Q: What refractive index has been measured for TiO2 (Pbca, at 579 nm, brookite, middle principal value, 298 K)?
A: 2.5904.

Task: give the experimental result for Ca(UO2)2(PO4)2(H2O)8 (at 589 nm, autunite, natural mineral, water content may vary, least principal value).
Answer: refractive index 1.553

Task: give the experimental result for Be3Al2Si6O18 (at 589 nm, beryl, flux-grown synthetic emerald, in the basal plane).
Answer: refractive index 1.563

Q: What refractive index has been measured for Ca10(Si2O7)2(SiO4)(OH)2Cl2 (C2/c, at 589 nm, rustumite, least principal value)?
A: 1.64.